In the laboratory, TiO2 (brookite) shows a unit cell of a = 9.18 Å, b = 5.45 Å.
According to lab measurements, MgMn2O4 (tetragonally distorted spinel) has a unit cell of c = 9.31 Å.
In the laboratory, Ba4CeMn3O12 (R-3m, 12R) shows a unit cell of a = 5.8 Å, c = 28.61 Å.
In the laboratory, NH4Al2(AlSi3)O10(OH)2 (mica) shows a unit cell of a = 5.18 Å, b = 8.96 Å, c = 10.49 Å.
According to lab measurements, InSbSe3 (α, orthorhombic) has a unit cell of c = 3.96 Å.
In the laboratory, GeP (I4mm, tetragonal high-pressure phase (distorted NaCl), quenched) shows a unit cell of a = 3.54 Å, c = 5.58 Å.
In the laboratory, Na2MgGaF7 (orthorhombic weberite) shows a unit cell of a = 7.16 Å, b = 10.16 Å, c = 7.42 Å.
In the laboratory, PdSe2 (distorted pyrite type, oP12) shows a unit cell of a = 5.74 Å, b = 5.87 Å, c = 7.69 Å.
In the laboratory, Cs3P7 (Fm-3m, plastic, cF40, 293 K) shows a unit cell of a = 11.17 Å.
In the laboratory, TlErSe2 (R-3m, α-NaFeO2 type) shows a unit cell of a = 4.17 Å, c = 23.2 Å.
According to lab measurements, Sr (P63/mmc, hcp, at the fcc-hcp transition, 521 K) has a unit cell of a = 4.32 Å, c = 7.06 Å.
According to lab measurements, Ti5Rh4Mo (Pm-3m, CsCl type) has a unit cell of a = 3.1 Å.
According to lab measurements, RbAsSe3(H2O)0.5 has a unit cell of a = 23.45 Å, b = 5.8 Å, c = 11.45 Å.
In the laboratory, Ni44Co6Mn40Sn10 (polycrystal, 5M-modulated martensite, 300 K) shows a unit cell of a = 4.41 Å, b = 5.64 Å, c = 21.69 Å.
In the laboratory, Li0.28WO3 (Pm-3m, cubic perovskite) shows a unit cell of a = 3.74 Å.
According to lab measurements, MgC2 (tetragonal, ThC2 type) has a unit cell of a = 5.55 Å, c = 5.08 Å.
In the laboratory, EuTaO2N (I4/mcm, tetragonal perovskite, annealed) shows a unit cell of a = 5.68 Å, c = 8.06 Å.
According to lab measurements, Pb2NbO2(SeO3)2Cl (monoclinic) has a unit cell of a = 8.51 Å, b = 5.41 Å, c = 10.73 Å.
According to lab measurements, Al2(UO2)2(PO4)3(OH)(H2O)13.5 (furongite, triclinic, Kobokobo material, alternative cell orientation) has a unit cell of a = 19.27 Å, b = 14.17 Å, c = 12.14 Å.
In the laboratory, Ni2Si shows a unit cell of a = 4.99 Å, b = 3.72 Å, c = 7.01 Å.
In the laboratory, Sb2Te3 (R-3m, trigonal) shows a unit cell of a = 4.25 Å.
In the laboratory, Ti2AlC (powder, MAX phase) shows a unit cell of c = 13.6 Å.
According to lab measurements, P (black, oC8, 298 K) has a unit cell of a = 3.31 Å, b = 10.48 Å, c = 4.38 Å.
In the laboratory, Na2H2P2O7(H2O)6 shows a unit cell of a = 14.11 Å, b = 7.03 Å, c = 13.5 Å.
In the laboratory, GdCa2Fe3Ge2O12 (Ia-3d, garnet) shows a unit cell of a = 12.39 Å.
According to lab measurements, Be5Pd (F-43m, C15b, ordered) has a unit cell of a = 5.98 Å.
According to lab measurements, BaO (face-centered cubic) has a unit cell of a = 5.53 Å.
In the laboratory, MnFeAl(PO4)2(OH)2(H2O)8 (kummerite, triclinic) shows a unit cell of a = 5.32 Å, b = 10.62 Å, c = 7.12 Å.
In the laboratory, Cu3SbS4 (I-42m, famatinite, 299 K) shows a unit cell of a = 5.38 Å, c = 10.77 Å.
In the laboratory, InN (P63mc, wurtzite) shows a unit cell of c = 5.68 Å.
In the laboratory, Hg5Ga2Te8 (B3 with superlattice, 298 K) shows a unit cell of a = 6.24 Å.
In the laboratory, Ca5(PO4)2SiO4 (silicocarnotite, Pmcn setting) shows a unit cell of b = 10.1 Å.